CdTlSe2 (α (trigonal)) by measurement -> temperature slope of the gap -0.41 meV/K
SbSI (Pna21, ferroelectric, direct gap, below the Curie temperature, thermoabsorption) by measurement -> temperature slope of the gap -2.51 meV/K
SiC (P63mc, 6H, indirect gap, photodiode spectral cutoff, 295 to 673 K) by measurement -> temperature slope of the gap -0.38 meV/K
SbSI (paraelectric, above the Curie temperature, thermoabsorption) by measurement -> temperature slope of the gap -0.883 meV/K
ZnTe (F-43m, zincblende) by measurement -> temperature slope of the gap -0.55 meV/K
ZnSiP2 (I-42d, pseudodirect gap, absorption, 80 to 300 K) by measurement -> temperature slope of the gap -0.28 meV/K
PbS (Fm-3m, NaCl type, 80 to 300 K) by measurement -> temperature slope of the gap 0.45 meV/K
Ge (300 K) by measurement -> temperature slope of the gap -0.37 meV/K
CdS by measurement -> temperature slope of the gap -0.41 meV/K
GaP (indirect) by measurement -> temperature slope of the gap -0.37 meV/K
La2CuO4 (charge-transfer gap, from shift of reflectivity peak, linear region, reflectivity peak shift, in the basal plane, 120 to 450 K) by measurement -> temperature slope of the gap -0.68 meV/K
GeTe (2e+20 carriers per cm³, p-type, tunnelling) by measurement -> temperature slope of the gap -0.2 meV/K
Ag8SnSe6 (P4232, γ, absorption edge) by measurement -> temperature slope of the gap -0.5 meV/K
Se (amorphous, shift of the optical absorption edge, below room temperature, approximate, optical absorption) by measurement -> temperature slope of the gap -0.7 meV/K
Bi2S3 (Pnma, orthorhombic) by measurement -> temperature slope of the gap -0.8 meV/K
In4S5 (p-type, from half-maximum of long-wavelength photoresponse edge, photoconductivity spectral edge) by measurement -> temperature slope of the gap -0.3 meV/K
SiC (4H, linear fit about 300 K) by measurement -> temperature slope of the gap -0.33 meV/K
As2Te3 (P21/c) by measurement -> temperature slope of the gap -0.3 meV/K
InP (linear fit around 300 K, 300 K) by measurement -> temperature slope of the gap -0.36 meV/K
Si (linear coefficient) by measurement -> temperature slope of the gap -0.36 meV/K
Si (Fd-3m, diamond, 250 to 400 K) by measurement -> temperature slope of the gap -0.24 meV/K
Ge (linear coefficient, intrinsic) by measurement -> temperature slope of the gap -0.39 meV/K
AlSb (zincblende) by measurement -> temperature slope of the gap -0.4 meV/K
Pb0.9Mn0.1Te (Fm-3m, NaCl type, direct gap, p-type, optical, 120 to 298 K) by measurement -> temperature slope of the gap 0.17 meV/K